Yb (polycrystal, approximate, evaluated value, 298 K) was studied experimentally, and its Vickers hardness equals 25 kgf/mm². Pt (annealed bulk, 298 K) was studied experimentally, and its Vickers hardness equals 37 kgf/mm². WC (ceramic, microhardness, sintered) was studied experimentally, and its Vickers hardness equals 2200 kgf/mm². Fe2O3 (maghemite (γ), 50 g load) was studied experimentally, and its Vickers hardness equals 412 kgf/mm². As measured, Pb (typical value, >99.99% Pb) is found to have a Vickers hardness of 4 kgf/mm². As measured, Pt0.697Ir0.303 (annealed) is found to have a Vickers hardness of 285 kgf/mm². Al2O3 (film, plasma-sprayed coating, 5.7% porosity) was studied experimentally, and its Vickers hardness equals 940 kgf/mm². As measured, Zn is found to have a Vickers hardness of 32 kgf/mm². Pt0.859Mg0.141 (2 wt% solute, solution-treated and water-quenched) was studied experimentally, and its Vickers hardness equals 140 kgf/mm². ZrC (face-centred cubic) was studied experimentally, and its Vickers hardness equals 2600 kgf/mm². LiF (Fm-3m, NaCl structure, bulk value, 200 g load) was studied experimentally, and its Vickers hardness equals 100 kgf/mm². Pu5Ga3 was studied experimentally, and its Vickers hardness equals 325 kgf/mm².